Measured properties

Measurements on PbSO4 (anglesite) yield a formation enthalpy of -219.75 kcal/mol.